Laboratory data

compound, source, formation enthalpy [kJ/mol]
RuO2 (298 K), experimental, -304.6